BaSi₂O₂N₂ is known to have a bandgap of 6.6 eV.

Ni₃N has a bandgap of 0 eV. It is a metal.